Measured properties

composition & method & static permittivity \\
\hline
C (diamond, radar frequency) & experiment & 5.6 \\
Bi12SiO20 (I23, ceramic, sillenite, microwave frequency, about 97% dense, sintered at 850 C) & experiment & 38 \\
AlN (P63mc, wurtzite, direction not clearly stated, 300 K) & experiment & 9.1 \\
CaO & experiment & 11 \\
SiO2 (amorphous, fused silica, rounded value) & experiment & 4 \\
Eu2(MoO4)3 (298 K) & experiment & 9.5 \\
PbTiO3 (along a) & experiment & 110 \\
Li0.484Co0.032Fe2.484O4 (ceramic, spinel, at 15 MHz, sintered at 900 C) & experiment & 14 \\
Si3N4 (amorphous, film, 2.2 nm ALD film, before post-deposition anneal) & experiment & 5.7 \\
BaTiO3 (film, at 1 kHz, 298 K) & experiment & 192 \\
NaNO2 (orthorhombic, eps11, constant strain, along X) & experiment & 8 \\
Al2O3 (ceramic, 99.6% alumina, at 1 MHz) & experiment & 9.9 \\
NaCl (at 1 MHz, 298 K) & experiment & 5.9 \\
CdS (P63mc, wurtzite) & experiment & 10 \\
La0.85Mg0.275Ti0.725O3 (ceramic, at 4.8 GHz) & experiment & 42 \\
BaBi0.15(CoTi)1.2Fe9.45O19 (ceramic, M-type hexaferrite, at 10 MHz, sintered at 900 C, 298 K) & experiment & 12 \\